Experimental results

BeO was studied experimentally, and its Young's modulus equals 392 GPa.